Reported measurements

Sb (specific gravity relative to water) | experimental | density 6.69 g/cm³
Nb0.6Os0.4 (P42/mnm, σ-phase) | experimental | density 13.4 g/cm³
NiSeO4(H2O)6 (P41212, tetragonal, 298.65 K) | experimental | density 2.328 g/cm³
Zn3P2 (tetragonal) | experimental | density 4.54 g/cm³
LuB12 | experimental | density 4.868 g/cm³
CaCl2(H2O)6 (P321, antarcticite, calculated from cell) | experimental | density 1.712 g/cm³
Sn (denser allotrope) | experimental | density 7.3 g/cm³
SiO2 (amorphous, densified (condensed) silica glass) | experimental | density 2.61 g/cm³
EuSi | experimental | density 5.693 g/cm³
PbWO4 (I41/a, scheelite) | experimental | density 8.412 g/cm³
Na (Im-3m, bcc, given as specific gravity, 273 K) | experimental | density 0.972 g/cm³
Ni (whiskers) | experimental | density 8.9 g/cm³
Co(NH3)4Cl3 | experimental | density 1.86 g/cm³
ThSiO4 (I41/amd, thorite) | experimental | density 6.696 g/cm³
CdNd2Se4 (I-43d, Th3P4 type) | experimental | density 6.68 g/cm³
Ho6Pb2Se11 (orthorhombic, calculated from X-ray cell) | experimental | density 7.392 g/cm³
Al2(PO4)(OH)3(H2O) (Pna21, senegalite, calculated from X-ray cell) | experimental | density 2.57 g/cm³
Sb (rhombohedral, 293 K) | experimental | density 6.71 g/cm³
Cr3C2 (orthorhombic, theoretical density) | experimental | density 6.7 g/cm³
CaAl2Si2O8 (P-1, anorthite) | experimental | density 2.75 g/cm³
Mg3Al2Si3O12 (Ia-3d, pyrope, garnet, 298 K) | experimental | density 3.567 g/cm³
Na (Im-3m, bcc, 293 K) | experimental | density 0.9712 g/cm³
Pb5(VO4)3Cl (vanadinite, specific gravity of mineral) | experimental | density 6.9 g/cm³
WC (theoretical full density) | experimental | density 15.8 g/cm³
Ca (Im-3m, γ, bcc (A2), 773 K) | experimental | density 1.483 g/cm³
Y2(SO4)3 (sample not very pure, 296 K) | experimental | density 2.949 g/cm³
NaF (Fm-3m, halite, from X-ray cell) | experimental | density 2.839 g/cm³
BaSO4 (Pnma, barite) | experimental | density 4.45 g/cm³
Fe (ingot iron, commercial purity) | experimental | density 7.866 g/cm³
CoCO3 (R-3c, sphaerocobaltite, X-ray density) | experimental | density 4.208 g/cm³
Fe(UO2)2(AsO4)2(H2O)8 (metakahlerite) | experimental | density 3.84 g/cm³
K3Cu(CN)4 (R32, trigonal) | experimental | density 2.03 g/cm³